- Fe3Zr (Fm-3m, Mn23Th6 type): Curie temperature (experimental) 275 °C
- Co (crystalline): Curie temperature (experimental) 1133 °C
- Y1.6Ca1.4Fe3.9V0.7In0.4O12 (Ia-3d, ceramic, garnet): Curie temperature (experimental) 190 °C
- Fe0.737Si0.164Al0.099 (9.5 wt% Si, 5.5 wt% Al): Curie temperature (experimental) 500 °C